Measured properties

composition	Vickers hardness (experimental) [kgf/mm²]
Pb6Sn2FeSb2S14 (potosiite, 50 g load)	72
Cr3Si (cubic)	1000
Pb (Fm-3m, fcc)	5
WC	1780
Al85Y10Ni5 (amorphous, 298 K)	380
W (99.95% pure, sintered and annealed)	360
NbC	1760
CrN (film, sputtered coating on X155CrVMo12-1 steel, HV0.02)	1660
CaF2 (Fm-3m, fluorite)	200
NaBrO3 ((111) face, unirradiated, 50 g load)	137
Ta (annealed, approximate guide value)	100
FeS (hexagonal)	100
Au (fcc, annealed)	25
Gd (load-independent (flat part of load-hardness curve))	69
Cu (annealed)	40
SiC (ceramic, sintered, density 3.1 g/cm3)	2200